Experimental results

## Ni (at 700 nm, polished, near-normal incidence)
Measured results
reflectance: 67.6 %

## SiO2 (at 126 nm, synthesized quartz, uncoated laser mirror, lowered by surface scattering loss)
Measured results
reflectance: 14 %

## Cu (film, at 10000 nm, freshly evaporated mirror coating)
Measured results
reflectance: 98.8 %

## Mn3O4 (hausmannite, white light, natural mineral, mean value)
Measured results
reflectance: 17.5 %

## GaP (at 619.9 nm)
Measured results
reflectance: 29 %

## Ag (film, at 400 nm, freshly evaporated mirror coating, 293 K)
Measured results
reflectance: 91 %

## Pb13CuSb7S24 (Pmn21, at 580 nm, R2 of bireflectance pair, polished section)
Measured results
reflectance: 45.1 %

## Au (at 640 nm, 843 K)
Measured results
reflectance: 91 %

## MnO (Fm-3m, at 589 nm, halite structure)
Measured results
reflectance: 13.5 %

## FeS2 (Pnnm, at 580 nm, marcasite, R2, higher of two polarisations, polished section)
Measured results
reflectance: 54.1 %

## Pb3Sb8S15 (C2/c, at 580 nm, fülöppite, R1, lower polarised reflectance)
Measured results
reflectance: 31.2 %

## AgAsS2 (R-3, at 580 nm, trechmannite, R1, higher of two polarised reflectances)
Measured results
reflectance: 28.5 %